## Sc (polycrystal, 150 K)
Measured results
Seebeck coefficient: -7.5 μV/K

## Nb (older Pb reference scale, 200 K)
Measured results
Seebeck coefficient: 0.65 μV/K

## Ni0.9Fe0.1 (electrodeposited interconnected nanowire network, 298 K)
Measured results
Seebeck coefficient: -34 μV/K

## Cu3TmTe3 (P-3, 2.8e+20 carriers per cm³, trigonal)
Measured results
Seebeck coefficient: 225 μV/K

## ZnSb (3.2e+17 carriers per cm³, p-type)
Measured results
Seebeck coefficient: 490 μV/K

## ZrC0.756
Measured results
Seebeck coefficient: -2.5 μV/K

## Rh (300 K)
Measured results
Seebeck coefficient: 1 μV/K

## Mn (polycrystal, 1100 K)
Measured results
Seebeck coefficient: 3 μV/K